Mo (bcc, 1773 K) by measurement -> resistivity 43 μΩ cm